Values from experiment

composition & method & refractive index \\
\hline
Cd(ClO4)2(H2O)6 (at 589 nm, along c) & experiment & 1.48 \\
Al2(PO4)(OH)3 (at 589 nm, augelite, greatest principal value) & experiment & 1.588 \\
KH2PO4 (at 546 nm, tetragonal, along c, 298 K) & experiment & 1.47 \\
LaPO4 (P21/c, at 589 nm, monazite, least principal value) & experiment & 1.785 \\
In4Cl7 (least principal value) & experiment & 1.664 \\
In0.76Ga0.24As0.55P0.45 & experiment & 3.51 \\
K4Na2Ca9Al18(OH)36(PO3OH)12(PO4)6(H2O)8 (at 589 nm, englishite, least principal value) & experiment & 1.57 \\
KAl2(AlSi3O10)(OH)2 (at 589 nm, muscovite, single value listed for anisotropic crystal) & experiment & 1.6 \\
ThO2 (film, at 546 nm, 74.3 nm thick film) & experiment & 1.838 \\
Pb0.88La0.12(Zr0.40Ti0.60)0.97O3 (ceramic, at 633 nm) & experiment & 2.57 \\
BeMg3Al8O16 (at 589 nm, taaffeite, natural gem, Burma, along c) & experiment & 1.716 \\
PbO (Pbcm, at 589 nm, massicot) & experiment & 2.61 \\
LiNbO3 (at 633 nm, in the basal plane, 297.65 K) & experiment & 2.2866 \\
LiAlSi2O6 (at 589 nm, spodumene (hiddenite), greatest principal value) & experiment & 1.67 \\
Ca0.35Mg1.65Si2O6 (at 589 nm, clinopyroxene, greatest principal value) & experiment & 1.671 \\
CuInTe2 (I-42d, chalcopyrite) & experiment & 3.4 \\
Gd2(MoO4)3 (at 457.9 nm, greatest principal value) & experiment & 1.9342 \\
Ca3Be2(PO4)2(PO3OH)2(H2O)4 (P21/c, at 589 nm, fransoletite, least principal value) & experiment & 1.56 \\
Al2SiO4F1.9(OH)0.1 (at 589 nm, topaz, F content inferred from gamma index, middle principal value, 298 K) & experiment & 1.6167 \\
GeO2 (at 589 nm, quartz type, hexagonal, along c) & experiment & 1.735 \\
NaCa2Mg5Si7AlO22(OH)2 (at 589 nm, edenite, least principal value) & experiment & 1.61 \\
Cs2SO4 (Pnma, at 589 nm, orthorhombic, middle principal value) & experiment & 1.5644 \\
ZnFe(SO4)2(OH)(H2O)4 (P21/m, at 589 nm, chaidamuite, middle principal value) & experiment & 1.64 \\
GaP (F-43m, zinc blende) & experiment & 2.9 \\